{"formula": "C (powder, graphite, graphitized carbon black, isosteric heat, for trans-hept-2-ene)", "source": "measured", "heat of adsorption [kcal/mol]": 11.4}
{"formula": "W (chemisorption, for Rb)", "source": "measured", "heat of adsorption [kcal/mol]": 60}
{"formula": "Re (per N atom relative to free atom, averaged, densest face, for N)", "source": "measured", "heat of adsorption [kcal/mol]": 144}
{"formula": "Ni (initial differential heat, zero-coverage limit, for C2H4)", "source": "measured", "heat of adsorption [kcal/mol]": 58}
{"formula": "ZnO (chemisorption, for H2O, 586 to 674 K)", "source": "measured", "heat of adsorption [kcal/mol]": 30}
{"formula": "Ni ((111) face, atomic adsorption, per adatom relative to free atom, for N)", "source": "measured", "heat of adsorption [kcal/mol]": 135}
{"formula": "Re (polycrystal, most strongly bound state (beta), for CO, 298 K)", "source": "measured", "heat of adsorption [kcal/mol]": 69.6}
{"formula": "W ((013) face, for H2)", "source": "measured", "heat of adsorption [kcal/mol]": 33}
{"formula": "W (dissociative chemisorption, per mole H2, for H2)", "source": "measured", "heat of adsorption [kcal/mol]": 46}
{"formula": "Cr2O3 (initial heat, physisorption, for Ar, 90 K)", "source": "measured", "heat of adsorption [kcal/mol]": 4.2}
{"formula": "Ir (fcc, vicinals of (110), maximum, initial low coverage, for Xe)", "source": "measured", "heat of adsorption [kcal/mol]": 7}
{"formula": "Cr (zero-coverage limit, film or filament, for H2, 298 K)", "source": "measured", "heat of adsorption [kcal/mol]": 45}
{"formula": "W ((110) face, low coverage, per adsorbed atom, for O)", "source": "measured", "heat of adsorption [kcal/mol]": 125}
{"formula": "Na12Al12Si12O48 (zeolite A, dehydrated zeolite, differential heat at loading 4 cc STP/g, for Ar, 195 to 273 K)", "source": "measured", "heat of adsorption [kcal/mol]": 3}
{"formula": "Ir ((111) face, for CO)", "source": "measured", "heat of adsorption [kcal/mol]": 44}
{"formula": "Pt (film, initial heat, low coverage, evaporated film, for O2)", "source": "measured", "heat of adsorption [kcal/mol]": 70}
{"formula": "MnCl2 (zero surface coverage, for n-heptane, 343 to 368 K)", "source": "measured", "heat of adsorption [kcal/mol]": 9.14}
{"formula": "W (polycrystal, desorption activation energy per O atom, very low coverage, for O)", "source": "measured", "heat of adsorption [kcal/mol]": 162}
{"formula": "C (powder, graphite, graphitized carbon black (Sterling MT), for trans-2-hexene C6H12)", "source": "measured", "heat of adsorption [kcal/mol]": 10.2}
{"formula": "Ni (film, chemisorption, low coverage, for CO, 298 K)", "source": "measured", "heat of adsorption [kcal/mol]": 35}
{"formula": "Au (initial differential heat, zero-coverage limit, for C2H4)", "source": "measured", "heat of adsorption [kcal/mol]": 21}
{"formula": "Ir ((111) face, binding energy of adsorbate to surface, for NO)", "source": "measured", "heat of adsorption [kcal/mol]": 20}
{"formula": "W (film, for O2, 77 K)", "source": "measured", "heat of adsorption [kcal/mol]": 184}
{"formula": "MnO (initial heat, fast chemisorption, for O2)", "source": "measured", "heat of adsorption [kcal/mol]": 24}
{"formula": "C (powder, graphite, graphitized carbon black, zero-coverage limit, for Xe, 279.2 to 315 K)", "source": "measured", "heat of adsorption [kcal/mol]": 3.974}
{"formula": "Ti (film, evaporated film, initial heat, for O2, 298 K)", "source": "measured", "heat of adsorption [kcal/mol]": 236}
{"formula": "Cr2O3 (chemisorption, low coverage, surface pre-reduced in hydrogen, for CO2, 298 K)", "source": "measured", "heat of adsorption [kcal/mol]": 31}
{"formula": "C (powder, graphite, graphitized carbon black Sterling FTG, isosteric, zero coverage, for C3H8)", "source": "measured", "heat of adsorption [kcal/mol]": 6.1}
{"formula": "Pd ((110) face, 5x2 surface structure, for CO, 298 K)", "source": "measured", "heat of adsorption [kcal/mol]": 41}
{"formula": "Ni ((111) face, M-H bond energy, relative to free H atoms, derived from H2 desorption energy, for H)", "source": "measured", "heat of adsorption [kcal/mol]": 63}
{"formula": "Pd ((100) face, for CO)", "source": "measured", "heat of adsorption [kcal/mol]": 37}
{"formula": "Pd ((311) face, initial, zero coverage, for CO)", "source": "measured", "heat of adsorption [kcal/mol]": 35.5}